ZnSnAs2 has a band gap of 0.7 eV. What is the band gap of CuCrSnSe4? It is about 0.5 eV.